According to lab measurements, Ba(H2O)6I2 (P321) has a unit cell of a = 8.9 Å, c = 4.6 Å.
In the laboratory, BaTiO3 (cubic, treated as cubic, small rhombohedral strain neglected) shows a unit cell of a = 4 Å.
In the laboratory, CaGe2 (R-3m, C12) shows a unit cell of a = 3.95 Å, c = 30.72 Å.
According to lab measurements, LiAlSi4O10 (petalite, Pc setting) has a unit cell of a = 7.62 Å, b = 5.14 Å, c = 11.76 Å.